Reported measurements

BaTiO3 (tetragonal) | lab-measured | unit cell a = 3.992 Å, c = 4.032 Å
Tm (α, 298 K) | lab-measured | unit cell a = 3.538 Å, c = 5.554 Å
CaSn(BO3)2 (R-3, G1_1 type) | lab-measured | unit cell a = 4.86 Å, c = 15.95 Å
Ni2P (P-62m, Fe2P type, annealed at 850 C, multiphase sample) | lab-measured | unit cell c = 3.389 Å
AlCoCrFeNi (Pm-3m, polycrystal, B2 (CsCl type)) | lab-measured | unit cell a = 2.88 Å
Ni5.46GeSe2 (tetragonal, 140 K) | lab-measured | unit cell a = 3.599 Å, c = 18.279 Å
Gd3Fe5O12 (Ia-3d, garnet, 298 K) | lab-measured | unit cell a = 12.479 Å
Mg2Cl(OH)3(H2O)4 (korshunovskite, triclinic cell) | lab-measured | unit cell a = 8.64 Å, b = 6.25 Å, c = 7.42 Å
AlF3(H2O)3 (R-3m, powder) | lab-measured | unit cell a = 9.223 Å, c = 4.652 Å
Zr2N (α, orthorhombic) | lab-measured | unit cell a = 5.634 Å, b = 5.23 Å, c = 3.253 Å
LiGd0.5Sm0.5(WO4)2 (I41/a, powder, scheelite, 298 K) | lab-measured | unit cell a = 5.21 Å, c = 11.286 Å
SrSnS3 (orthorhombic, quenched from high-pressure synthesis) | lab-measured | unit cell a = 8.264 Å, b = 14.116 Å, c = 3.867 Å
YbPt (FeB type) | lab-measured | unit cell a = 6.805 Å, b = 4.416 Å
PuBr3(H2O)6 (monoclinic) | lab-measured | unit cell a = 10.022 Å, b = 6.798 Å, c = 8.181 Å
CuFeS2 (I-42d, chalcopyrite) | lab-measured | unit cell a = 5.286 Å, c = 10.41 Å
CuI (α, cubic) | lab-measured | unit cell a = 6.15 Å